Experimental results

Experiment gives Na2SrSnS4 (trigonal, calculated from X-ray cell) a density of 3.248 g/cm³.

Experiments find that S (yellow, 293 K) has a density of 2.1 g/cm³.

Experiments find that Pb5S2I6 (monoclinic, calculated from measured lattice parameters) has a density of 6.743 g/cm³.

Experiment gives BaTeO4(H2O)3 (293 K) a density of 4.2 g/cm³.

Experiments find that MnS (cubic, theoretical density) has a density of 3.99 g/cm³.

Experiments find that Al2O3 (α (corundum)) has a density of 3.99 g/cm³.

Experiments find that PbMoO4 (wulfenite, 298 K) has a density of 6.816 g/cm³.

Experiments find that Cu2HgSiTe4 (tetragonal, calculated from X-ray cell) has a density of 6.5416 g/cm³.

Experiments find that Hg (solid, solid at melting point) has a density of 14.193 g/cm³.

Experiment gives PdBiTe (P213, michenerite) a density of 10 g/cm³.

Experiment gives MgSiO3 (enstatite, natural gem, Kenya, may contain minor Fe) a density of 3.23 g/cm³.

Experiments find that MnTiO3 has a density of 4.55 g/cm³.